compound	unit cell (measured)
N2H5Cl (orthorhombic)	a = 12.491 Å, b = 21.854 Å, c = 4.41 Å
CuS (P63/mmc, covellite)	a = 3.77 Å, c = 16.29 Å
TiC0.22N0.48 (Fm-3m, polycrystal, NaCl type)	a = 4.249 Å
Eu1.2Mo6S8 (ceramic, Chevrel phase)	a = 9.16 Å, c = 11.52 Å
FePO4(H2O)2 (strengite)	a = 10.122 Å, b = 9.886 Å, c = 8.723 Å
H0.5Co1.25(H2O)1.5BP2O8(H2O) (hexagonal)	a = 9.496 Å, c = 15.623 Å
LuMg (Pm-3m, CsCl type, 298 K)	a = 3.727 Å
Cr7BC4 (oC20, approximate composition)	a = 2.87 Å, b = 9.26 Å, c = 6.982 Å
La0.8Pb0.2Fe0.5Ti0.5O3 (powder, orthorhombic perovskite)	a = 5.557 Å, b = 7.841 Å
Ca10SiP4SO24(OH)2 (apatite)	a = 9.44 Å, c = 6.96 Å
(NH4)3B15O24(H2O)8 (ammonioborite)	a = 25.27 Å, b = 9.65 Å, c = 11.56 Å
Li7Cd4.5Ge4Se16 (orthorhombic)	a = 14.165 Å, b = 8.299 Å, c = 6.687 Å
Na2ZrSi3O9(H2O)3 (R32, hilairite)	a = 10.56 Å, c = 15.85 Å
Mo2C	a = 3.01 Å, c = 4.74 Å
Pr2NiGe6 (Ce2CuGe6 type)	a = 4.034 Å, b = 21.722 Å, c = 4.112 Å
Ti0.535Ni0.37Cu0.095 (film, monoclinic martensite)	b = 4.254 Å
PbSnS3 (orthorhombic)	c = 3.796 Å
Fe4.67(SO4)6(OH)2(H2O)20 (ferricopiapite)	a = 7.39 Å, b = 18.213 Å, c = 7.29 Å
SiC (90R)	c = 226.6 Å
Tl3Co(NO2)6 (J2_1 or related)	a = 10.74 Å
Ca3Fe2TiO8 (orthorhombic vacancy-ordered perovskite)	a = 5.444 Å, b = 11.21 Å, c = 5.532 Å
Kr (Fm-3m, fcc, 58 K)	a = 5.72 Å
C (P63/mmc, graphite 2H)	a = 2.464 Å, c = 6.736 Å
Be13Np (Fm-3c, NaZn13 type, Be-rich side of homogeneity range)	a = 10.266 Å